Q: What density has been measured for CsMgCl3 (P63/mmc, hexagonal, CsNiCl3 type, directly measured density)?
A: 3.07 g/cm³.

Task: give the experimental result for (Sm0.5La0.5)2(Zr0.6Ce0.4)2O7 (ceramic, defect fluorite, theoretical density from XRD cell).
Answer: density 6.3564 g/cm³

Task: give the experimental result for LaAlO3 (pseudocubic perovskite, 298 K).
Answer: density 6.51 g/cm³

Q: What density has been measured for GdS2?
A: 5.98 g/cm³.

Task: give the experimental result for Cu (pure, 288 K).
Answer: density 8.913 g/cm³

Q: What density has been measured for SnSe2 (P-3m1, trigonal)?
A: 6.01 g/cm³.

Task: give the experimental result for B4C (theoretical (fully dense)).
Answer: density 2.52 g/cm³

Q: What density has been measured for Gd2Si2O7 (Ce-doped)?
A: 5.5 g/cm³.